Experimental results

## Ag3TlS2 (298 K)
Experimental results
standard entropy: 228 J/(mol K)

## TiB2 (P6/mmm, 298.15 K)
Experimental results
standard entropy: 28 J/(mol K)